Laboratory data

By experiment, one obtains for Gd4Bi3 (I-43d, anti-Th3P4 type) a Curie temperature of 340 K.
Measurements on Co2VGa yield a Curie temperature of 349 K.
Measurements on FeNi3 yield a Curie temperature of 865 K.
By experiment, one obtains for CoPt3 (Pm-3m, Cu3Au type, ordered state, approximate) a Curie temperature of 290 K.
Measurements on BaIrO3 (9R) yield a Curie temperature of 180 K.
By experiment, one obtains for Nd0.5Sr0.5MnO3 (Pnma, polycrystal, orthorhombic perovskite) a Curie temperature of 263 K.
Measurements on La0.667Ca0.333MnO3 (film, 400 A epitaxial layer on SrTiO3, reduced from bulk, possibly by strain) yield a Curie temperature of 165 K.
Measurements on BaFe12O19 yield a Curie temperature of 740 K.